Task: give the experimental result for Cu2MnSnS4 (tetragonal).
Answer: unit cell c = 10.844 Å

Task: give the experimental result for Cu0.5PrTe2 (orthorhombic).
Answer: unit cell a = 7.64 Å, b = 8.44 Å, c = 6.24 Å

Task: give the experimental result for Ca2Al(AlSi3O10)(OH)2 (prehnite).
Answer: unit cell a = 4.61 Å, b = 5.47 Å, c = 18.48 Å

Q: What unit cell has been measured for Ca2Mn3(PO4)3O2(H2O)3 (pararobertsite)?
A: a = 8.825 Å, b = 13.258 Å, c = 11.087 Å.

Q: What unit cell has been measured for SiO2 (Fd-3m, β-cristobalite, 1573 K)?
A: a = 7.147 Å.

Task: give the experimental result for SnO (film, α (PbO structure), (001) plane spacing).
Answer: unit cell c = 4.836 Å

Q: What unit cell has been measured for HoIrSn (P-62m, Fe2P type)?
A: a = 7.456 Å, c = 3.848 Å.

Task: give the experimental result for TbH2.24 (β (cubic, fluorite-derived), 300 K).
Answer: unit cell a = 5.238 Å

Task: give the experimental result for VO(HPO4)(H2O)2 (β).
Answer: unit cell a = 5.659 Å, b = 7.578 Å, c = 12.623 Å

Task: give the experimental result for InTe (I4/mcm, tetragonal).
Answer: unit cell a = 8.437 Å, c = 7.139 Å

Task: give the experimental result for SrCo0.2Al0.2Fe11.6O19 (P63/mmc, powder, M-type hexagonal, heated at 650 C, alpha-Fe2O3 also present, 298 K).
Answer: unit cell a = 5.882 Å, c = 23.04 Å

Task: give the experimental result for K3UO2F5 (I41/a, powder, tetragonal).
Answer: unit cell a = 9.16 Å, c = 18.167 Å

Task: give the experimental result for Er3Co11B4 (P6/mmm, Ce3Co11B4 type, 298 K).
Answer: unit cell a = 5.022 Å, c = 9.845 Å

Q: What unit cell has been measured for Na3Nd(BO3)2 (monoclinic)?
A: a = 6.618 Å, b = 8.81 Å, c = 12.113 Å.

Q: What unit cell has been measured for Ca4Ce6Si6O24(OH)2 (apatite, hydrothermally synthesized)?
A: a = 9.61 Å, c = 7.09 Å.

Task: give the experimental result for Cs3HTi4O4(SiO4)3(H2O)4 (P-43m, powder, ivanyukite-Cs, cubic).
Answer: unit cell a = 7.764 Å

Task: give the experimental result for Eu2TiO4 (powder, K2NiF4 type, orthorhombically distorted).
Answer: unit cell a = 3.88 Å

Task: give the experimental result for SiAl3O2N3 (8H).
Answer: unit cell a = 2.998 Å, c = 23.02 Å

Q: What unit cell has been measured for Bi0.79Cd0.21O1.395 (Im-3m, anti-α-AgI type)?
A: a = 4.281 Å.

Q: What unit cell has been measured for Mo5Si3 (P63/mcm, Mn5Si3 type, carbon-stabilised)?
A: a = 7.28 Å.

Task: give the experimental result for FeBO3 (R-3c, powder, calcite type, 673 K).
Answer: unit cell a = 4.662 Å, c = 14.631 Å

Q: What unit cell has been measured for Y2.838Yb0.162Al5O12 (Ia-3d, garnet, Czochralski grown, 5.4 at.% Yb)?
A: a = 12.004 Å.

Q: What unit cell has been measured for TaBr5 (orthorhombic)?
A: c = 18.6 Å.

Task: give the experimental result for GaI3 (orthorhombic).
Answer: unit cell a = 18.29 Å, b = 5.94 Å, c = 6.09 Å